Experimental results

CoO (Fm-3m, NaCl type (B1)) | experimental | unit cell a = 4.27 Å
HoNiAl2 (MgCuAl2 type) | experimental | unit cell a = 4.074 Å, b = 10.07 Å, c = 6.961 Å
Br (orthorhombic) | experimental | unit cell a = 4.489 Å, b = 6.683 Å, c = 8.737 Å
Pb3(SeO3)Cl4(H2O) (orlandiite, triclinic) | experimental | unit cell a = 8.136 Å
Cu2FeSnSe4 (I-42m, stannite, 300 K) | experimental | unit cell a = 5.664 Å, c = 11.33 Å
HfSi (FeB type) | experimental | unit cell a = 6.889 Å, b = 3.772 Å, c = 5.223 Å
Lu6Co7Ga21 (Ho6Co7Ga21 type) | experimental | unit cell a = 16.549 Å, c = 4.099 Å
BiAsO4 (I41/a, scheelite) | experimental | unit cell a = 5.08 Å, c = 11.7 Å
Pb5SeO8 (monoclinic) | experimental | unit cell a = 14.7 Å, b = 11.77 Å, c = 11.63 Å
PtPb4 (tP10) | experimental | unit cell a = 6.666 Å, c = 5.978 Å
Cs7O (P-6m2, 223 K) | experimental | unit cell a = 16.309 Å, c = 9.154 Å
Nb3Al (Pm-3n, Cr3Si type) | experimental | unit cell a = 5.183 Å
Zr2SnC (211 MAX phase) | experimental | unit cell a = 3.358 Å, c = 14.57 Å
Mn4N (perovskite type) | experimental | unit cell a = 3.857 Å
BaTiO3 (tetragonal perovskite, 293 K) | experimental | unit cell a = 3.986 Å, c = 4.026 Å
Na3VF6 (powder, cryolite) | experimental | unit cell a = 5.513 Å, b = 5.721 Å, c = 7.963 Å
Co11.5Mn11.5B6 (Fm-3m, Cr23C6 type (tau)) | experimental | unit cell a = 10.641 Å
LaNiO3 (film, perovskite, pseudocubic cell) | experimental | unit cell a = 3.861 Å
TmFe4B (P6/mmm, CeCo4B type, 298 K) | experimental | unit cell c = 6.985 Å
ZnS (F-43m, zincblende (B3)) | experimental | unit cell a = 5.425 Å
SrTiO3 (film, perovskite, strained sol-gel polycrystalline film on LaNiO3/Si(100), nominal composition, 298 K) | experimental | unit cell a = 3.855 Å
VS (P63/mmc, B8_1) | experimental | unit cell a = 3.36 Å, c = 5.813 Å
CuPd (Pm-3m, CsCl type (B2)) | experimental | unit cell a = 2.995 Å
Cu2Mg (Fd-3m, C15 Cu2Mg type) | experimental | unit cell a = 7.027 Å
NH4Cd(H2O)2(BP2O8)(H2O)0.72 (hexagonal) | experimental | unit cell a = 9.698 Å, c = 16.026 Å
Cs2PdCl6 (cubic) | experimental | unit cell a = 10.16 Å
LaOAgS (powder, tetragonal cell) | experimental | unit cell a = 4.066 Å, c = 9.095 Å
Sb2O3 (Fd-3m, D6_1 (cubic)) | experimental | unit cell a = 11.16 Å
Pb5Sb4S11 (α, boulangerite, monoclinic) | experimental | unit cell b = 23.54 Å
Cs0.9K0.1Cl (Pm-3m, CsCl type, 298 K) | experimental | unit cell a = 4.076 Å
Cu1.44In2.77Ga0.76S6 (P-3m1, CIGS6, Zn3In2S6 type) | experimental | unit cell a = 3.851 Å, c = 18.704 Å
PuF4 (monoclinic ZrF4 type, body-centred I2/c setting) | experimental | unit cell a = 10.21 Å, b = 10.57 Å, c = 8.28 Å